Measured properties

Measurements on Al2O3 (abrasive grain) yield a Knoop hardness of 2200 kgf/mm².

By experiment, one obtains for Mg3Si4O10(OH)2 (talc) a Knoop hardness of 12 kgf/mm².

Measurements on ZrN (Fm-3m, B1, HK 0.1) yield a Knoop hardness of 1510 kgf/mm².

By experiment, one obtains for V (Im-3m, (111) face, bcc, along [11-2]) a Knoop hardness of 92 kgf/mm².

Measurements on SiO2 (amorphous, fused silica, 298 K) yield a Knoop hardness of 461 kgf/mm².

Measurements on SiO2 (quartz, 25 g load, in the basal plane) yield a Knoop hardness of 790 kgf/mm².

Measurements on NiAl ((001) face, load-independent value extrapolated from load dependence, along [210]) yield a Knoop hardness of 218.6 kgf/mm².

Measurements on Al2O3 (sapphire) yield a Knoop hardness of 1500 kgf/mm².

By experiment, one obtains for Al2O3 (corundum, abrasive grain) a Knoop hardness of 2080 kgf/mm².

By experiment, one obtains for SiB6 (100 g load) a Knoop hardness of 1910 kgf/mm².

By experiment, one obtains for ZnO (P63mc, wurtzite) a Knoop hardness of 407.9 kgf/mm².

Measurements on TiSi (100 g load) yield a Knoop hardness of 1039 kgf/mm².

Measurements on SiO2 (quartz) yield a Knoop hardness of 740 kgf/mm².

By experiment, one obtains for Ta2ZrC3 (100 g load) a Knoop hardness of 865 kgf/mm².

By experiment, one obtains for KBr (5 g load, grown from aqueous solution at 1 g, 298 K) a Knoop hardness of 12.5 kgf/mm².

By experiment, one obtains for TiC (typical value) a Knoop hardness of 2470 kgf/mm².

By experiment, one obtains for BN (ceramic, 100 g load, 298 K) a Knoop hardness of 230 kgf/mm².

By experiment, one obtains for MgAl2O4 (Fd-3m, ceramic, spinel) a Knoop hardness of 1260 kgf/mm².

Measurements on Si (cubic, 298 K) yield a Knoop hardness of 1150 kgf/mm².

Measurements on TiN (cubic, 100 g load) yield a Knoop hardness of 1770 kgf/mm².

Measurements on CaF2 (polycrystal, hot-pressed) yield a Knoop hardness of 200 kgf/mm².

Measurements on W2C (hexagonal) yield a Knoop hardness of 3200 kgf/mm².

Measurements on ZrO2 (100 g load) yield a Knoop hardness of 1200 kgf/mm².

Measurements on ZrSi2 (100 g load) yield a Knoop hardness of 840 kgf/mm².

By experiment, one obtains for ZnTe (300 K) a Knoop hardness of 130 kgf/mm².

By experiment, one obtains for Ca5(PO4)3F (fluorapatite, 100 g load, melt-grown, 5 wt% CaF2 deficient) a Knoop hardness of 480 kgf/mm².

Measurements on CuBr (F-43m, γ, zincblende) yield a Knoop hardness of 21.6 kgf/mm².

Measurements on Al2O3 ((01-12) face) yield a Knoop hardness of 2250 kgf/mm².

Measurements on InAs (300 K) yield a Knoop hardness of 381 kgf/mm².

Measurements on CsI yield a Knoop hardness of 20 kgf/mm².

Measurements on MgO yield a Knoop hardness of 750 kgf/mm².

By experiment, one obtains for SiO2 (quartz, average over a range of values) a Knoop hardness of 958 kgf/mm².